Reported measurements

DyNi12B6 (298 K) | measured | unit cell a = 9.53 Å, b = 7.37 Å, c = 10.98 Å
AsI3 (R-3) | measured | unit cell a = 7.21 Å, c = 21.47 Å
TlHoTe2 (monoclinic) | measured | unit cell a = 7.78 Å, b = 17.47 Å, c = 4.28 Å
MgTi2O5 (pseudobrookite type, Bbmm setting, quenched from 1773 K) | measured | unit cell a = 9.75 Å, b = 9.99 Å, c = 3.75 Å
Zn0.98Ga0.07Cr1.92Se4 (Fd-3m, spinel) | measured | unit cell a = 10.5 Å
EuMn2Ge2 (I4/mmm, CeAl2Ga2 type) | measured | unit cell a = 4.24 Å
HoTiO3 (orthorhombic perovskite) | measured | unit cell a = 5.34 Å, b = 5.67 Å, c = 7.63 Å
LiBH4 (P63mc, 535 K) | measured | unit cell a = 4.32 Å, c = 7.04 Å
La0.8Ca0.2MnO3 (ceramic, orthorhombic perovskite) | measured | unit cell a = 5.48 Å, b = 7.76 Å, c = 5.46 Å
AgCd2InSe4 (P63mc, wurtzite) | measured | unit cell a = 4.28 Å, c = 6.99 Å
ScSbO4 (P42/mnm, rutile type) | measured | unit cell a = 4.71 Å, c = 3.17 Å
Fe0.99Co2.01O4 (Fd-3m, spinel) | measured | unit cell a = 8.25 Å